When AlN (ceramic) is measured, the thermal conductivity is 0.62 W/(cm K).
Researchers measured Al (99.5% purity, 473.15 K) and found that its thermal conductivity is 2.28 W/(cm K).
When Bi2Te3 (lattice part, extrapolated to zero electrical conductivity, in the basal plane, 300 K) is measured, the thermal conductivity is 0.0157 W/(cm K).
Researchers measured PbTe (300 K) and found that its thermal conductivity is 0.025 W/(cm K).
When SiC (P63mc, 4H, very high purity, lightly n-type) is measured, the thermal conductivity is 4.9 W/(cm K).
Researchers measured Al2O3 (ruby, doped with 0.05 wt% Cr3+) and found that its thermal conductivity is 0.42 W/(cm K).
When HgSe (F-43m, zincblende, 300 K) is measured, the thermal conductivity is 0.016 W/(cm K).
Researchers measured S (polycrystal, 373.2 K) and found that its thermal conductivity is 0.00154 W/(cm K).
Researchers measured Mo (1600 K) and found that its thermal conductivity is 0.946 W/(cm K).
Researchers measured ZrSi2 (orthorhombic) and found that its thermal conductivity is 0.15 W/(cm K).
Researchers measured Cu (99.999+% pure, 300 K) and found that its thermal conductivity is 3.98 W/(cm K).
Researchers measured Ag (573 K) and found that its thermal conductivity is 4.12 W/(cm K).